- Ta2Si (I4/mcm, tetragonal): microindentation hardness (measured) 1350 kgf/mm²